Experimental results

formula	elastic constant C55 (measured) [GPa]
Al2SiO5 (sillimanite)	80.7